Values from experiment

composition, source, diffusion prefactor D0 [cm²/s]
"Tl (polycrystal, α, for Ag, along c, 353 to 523 K)", lab-measured, 0.027
"TiO2 (P42/mnm, powder, rutile, annealed in dry O2, extrinsic (100-200 ppm Al2O3), for O, 983 to 1573 K)", lab-measured, 0.002
"CaAl2Si4O12(H2O)6 (chabazite, self-diffusion of zeolitic water, for H2O)", lab-measured, 0.12
"Eu (Im-3m, bcc, for Eu)", lab-measured, 1
"Si (intrinsic, neutral vacancy term, for As)", lab-measured, 0.066
"Si (Fd-3m, diamond, for Si, 1318 to 1663 K)", lab-measured, 1460
"Zr (polycrystal, β, for Sn)", lab-measured, 0.005
"Zn (self-diffusion, for Zn)", lab-measured, 0.15
"Al (for Cu, 648 to 892 K)", lab-measured, 1.3
"FeAl (Pm-3m, B2, approximate composition, for Zn)", lab-measured, 120
"Mo2C (for C, 1743 to 2000 K)", lab-measured, 80
"Fe (α, for H)", lab-measured, 0.00115
Cu2S (for Cu), lab-measured, 0.0081
"Fe (γ, approximate value, for N)", lab-measured, 0.033
"Ti (β, chemical diffusion, 0-10 at.% V, for V, 1173 to 1573 K)", lab-measured, 0.0125
"CsCl (for Xe, 620 to 740 K)", lab-measured, 0.1
Si (for Sb), lab-measured, 3.94
"Fe (α, chemical interdiffusion, 1.1-1.2 mol% Mo, for Mo, 1203 to 1533 K)", lab-measured, 3.47
"Dy2O3 (chemical diffusion, oxidation of substoichiometric oxide in air, for O)", lab-measured, 1.63e-05
"Zr (Im-3m, β, bcc, for Zr)", lab-measured, 0.0024
"Ag (self-diffusion, for Ag, 998 to 1223 K)", lab-measured, 0.895
"Ti (α, for Fe, 973 to 1123 K)", lab-measured, 0.00012
"Si (intrinsic, neutral plus positive vacancy terms, for Al)", lab-measured, 1530
"Pt (for O, 1673 to 1773 K)", lab-measured, 9.3